[experimental] Ho (enthalpy of atomization at 298.15 K, 298.15 K): cohesive energy = 301 kJ/mol
[experimental] Ca (standard enthalpy of atomization, 298 K): cohesive energy = 178 kJ/mol
[experimental] Cu (atomization enthalpy at 298 K, not 0 K, 298 K): cohesive energy = 337 kJ/mol
[experimental] Cs (Im-3m, bcc, enthalpy of sublimation): cohesive energy = 78 kJ/mol
[experimental] B (atomisation enthalpy at 25 C, 298 K): cohesive energy = 565 kJ/mol
[experimental] Nd (atomisation enthalpy at 298 K from standard-state element, 298 K): cohesive energy = 327 kJ/mol
[experimental] Po (sublimation enthalpy to atoms): cohesive energy = 147 kJ/mol
[experimental] Cs (enthalpy of atomisation): cohesive energy = 76 kJ/mol
[experimental] Se (atomization enthalpy at 298 K, 298 K): cohesive energy = 227 kJ/mol
[experimental] Ba (standard enthalpy of atomization): cohesive energy = 179 kJ/mol
[experimental] Bi (enthalpy of atomisation at 298.15 K, 298 K): cohesive energy = 207 kJ/mol
[experimental] V (standard enthalpy of atomisation): cohesive energy = 516 kJ/mol
[experimental] Zr (enthalpy of atomisation at 298.15 K, 298 K): cohesive energy = 593 kJ/mol
[experimental] Ti (enthalpy of atomisation at 298 K, 298 K): cohesive energy = 473 kJ/mol
[experimental] Ru (P63/mmc, A3 (hcp), enthalpy of sublimation at 298 K, 298 K): cohesive energy = 651 kJ/mol
[experimental] Nd (sublimation enthalpy at 25 C, 298 K): cohesive energy = 324 kJ/mol
[experimental] Ra (0 K): cohesive energy = 160 kJ/mol
[experimental] NbC (Fm-3m, B1): cohesive energy = 1570 kJ/mol
[experimental] Rb (enthalpy of atomization at 25 °C, 298 K): cohesive energy = 82 kJ/mol
[experimental] Sn (white, tetragonal, atomisation enthalpy at 298 K, 298 K): cohesive energy = 301 kJ/mol
[experimental] S (sublimation enthalpy to monatomic gas at 298 K, 298 K): cohesive energy = 279 kJ/mol
[experimental] Bi (enthalpy of atomisation at 298 K, 298 K): cohesive energy = 209 kJ/mol
[experimental] Na (sublimation enthalpy, 298 K): cohesive energy = 109 kJ/mol
[experimental] K (heat of sublimation): cohesive energy = 90 kJ/mol